| compound | refractive index, measured |
|---|---|
| K2PdCl4 (at 589 nm, in the basal plane) | 1.71 |
| CaAl2Si2O8 (at 589 nm, anorthite, high-temperature, middle principal value) | 1.5834 |
| ZnSe (polycrystal, at 9800 nm, CVD) | 2.4077 |
| LiI (at 589.3 nm) | 1.96 |
| Al2Si2O5(OH)4 (at 589 nm, kaolinite, middle principal value) | 1.559 |
| Na2SO4(H2O)10 (single listed value) | 1.396 |
| Al2O3 (R-3c, sapphire, average index, visible region) | 1.76 |
| UO2(NO3)2(H2O)6 (at 589 nm, greatest principal value) | 1.572 |
| BaSO4 (at 589 nm, barytes, greatest principal value) | 1.648 |
| Fe3O4 (inverse spinel) | 2.42 |
| Hg4N2SO4 (at 589 nm, gianellaite) | 2.085 |
| KH2AsO4 (at 656.3 nm, along c, 298 K) | 1.5146 |
| Cu (yellow light) | 0.64 |
| NaI (Tl-doped scintillator, emission peak 415 nm) | 1.85 |
| LaF3 (film, at 700 nm, polycrystalline film, average index) | 1.592 |
| PbMoO4 (at 632.8 nm) | 2.36 |
| Al2O3 (amorphous, film, at 632.8 nm, MOCVD layer on Cr2O3, 94.3% dense) | 1.62 |
| TiO2 (P42/mnm, rutile, visible) | 2.7 |
| ZnS (nominal over transparency range) | 2.27 |
| PbTe (film, at 10000 nm) | 5.5 |
| CaV4O10(H2O)5 (at 589 nm, melanovanadite, least principal value) | 1.73 |
| NaFe9(OH)10(PO4)6(H2O)5 (at 589 nm, least principal value) | 1.787 |
| Sb2S3 (film, approximate, visible light) | 2.8 |
| TiO2 (amorphous, film, at 1550 nm) | 2.44 |